Measured properties

EuB6 was studied experimentally, and its density equals 4.99 g/cm³.

AgFe2S3 (sternbergite, orthorhombic, 298 K) was studied experimentally, and its density equals 4.303 g/cm³.

As measured, Ca2GeS4 (orthorhombic) is found to have a density of 2.58 g/cm³.

KAlSi2O6 (leucite) was studied experimentally, and its density equals 2.469 g/cm³.

As measured, U (α, 478 K) is found to have a density of 18.87 g/cm³.

As measured, PrBr3 is found to have a density of 5.26 g/cm³.

As measured, K6BAl4Si6O20(OH)4Cl (P-421c, kalborsite, calculated from measured cell) is found to have a density of 2.48 g/cm³.

Ce (Im-3m, δ, bcc, 1041 K) was studied experimentally, and its density equals 6.7 g/cm³.

CeBr3 (P63/m) was studied experimentally, and its density equals 5.2 g/cm³.

As measured, CaMgSi2O6 (clinopyroxene, 298 K) is found to have a density of 3.277 g/cm³.

CuAuTe4 (Pma2, kostovite, calculated from cell) was studied experimentally, and its density equals 7.94 g/cm³.

As measured, Y2Si2O7 (monoclinic) is found to have a density of 4.06 g/cm³.

As measured, Na2Ca(CO3)2 (hexagonal) is found to have a density of 2.54 g/cm³.

As measured, Yb5In2Sb6 (orthorhombic, calculated from X-ray cell) is found to have a density of 7.891 g/cm³.

Se (gray) was studied experimentally, and its density equals 4.81 g/cm³.

As measured, Hf (P63/mmc, α, hcp) is found to have a density of 13.245 g/cm³.